Task: give the experimental result for YMn2O5 (Mn4+ site, helical order, for Mn, 4.2 K).
Answer: ordered moment 2.78 μB

Q: What ordered moment has been measured for HoGa (powder, CrB type, for Ho, along c, 45 K)?
A: 6.2 μB.